Reported measurements

ErCo1.85V0.15H3.8 (Fd-3m, powder, MgCu2 type) | measured | unit cell a = 7.67 Å
Fe16N2 (I4/mmm, α'') | measured | unit cell a = 5.72 Å, c = 6.29 Å
GdNi0.37Ga1.63 (P63/mmc, CaIn2 type) | measured | unit cell a = 4.361 Å, c = 7.32 Å
LaF3 (hexagonal, small hexagonal subcell) | measured | unit cell a = 4.148 Å
MgSO3(H2O)3 (orthorhombic) | measured | unit cell a = 9.39 Å, b = 9.584 Å, c = 5.523 Å
WFe2 (P63/mmc, MgZn2 type (C14)) | measured | unit cell a = 4.73 Å, c = 7.7 Å
La0.45Sr0.55MnO3 (film, epitaxially strained on SrTiO3 (001)) | measured | unit cell a = 3.91 Å, c = 3.79 Å
GdCo0.7Cu0.3 (I41/amd, MoB type) | measured | unit cell a = 3.905 Å, c = 20.63 Å
CaTl3 (cubic) | measured | unit cell a = 4.794 Å
NaCrSe2 | measured | unit cell a = 3.732 Å
LaGa0.68Sn0.31Sb2 (LaSn0.75Sb2 type, orthorhombic) | measured | unit cell a = 4.378 Å, b = 23.017 Å, c = 4.422 Å
AlP (F-43m, zincblende (B3)) | measured | unit cell a = 5.43 Å
CoGe1.5Te1.5 (R-3, polycrystal, ordered skutterudite) | measured | unit cell a = 12.329 Å, c = 15.1 Å
Zr0.98Nd0.02SiO3.99 (I41/amd, ceramic, zircon) | measured | unit cell a = 6.602 Å, c = 5.979 Å
Pb2Te3O8 (orthorhombic, axis setting with b = 714, c = 1937 pm) | measured | unit cell a = 18.83 Å
SmBa2Cu3O6.98 (orthorhombic, 10 K) | measured | unit cell a = 3.844 Å, b = 3.901 Å, c = 11.692 Å
Sc2FeRu3.2Ir1.8B2 (P4/mbm, 298 K) | measured | unit cell a = 9.345 Å, c = 3.004 Å
SnMo6Se6 (M2Mo6X6 type, hexagonal, Sn content approximately 1) | measured | unit cell a = 8.44 Å, c = 4.49 Å
MnNiSi0.4Ge0.6 | measured | unit cell a = 5.999 Å, b = 3.685 Å, c = 7.004 Å
MnHg (Pm-3m, powder, CsCl type, 291 K) | measured | unit cell a = 3.314 Å
Ba8Ga16Sn30 (I-43m, cubic clathrate, I-43m) | measured | unit cell a = 11.595 Å
Ba7.97Ga13.9Al1.95Sn30.2 (I-43m, 3.9e+19 carriers per cm³, type-VIII clathrate, n-type, 300 K) | measured | unit cell a = 11.609 Å
Ba(Co0.5W0.5)O3 (Fm-3m, (NH4)3FeF6 type) | measured | unit cell a = 8.098 Å
BaGa2GeS6 (trigonal) | measured | unit cell a = 9.602 Å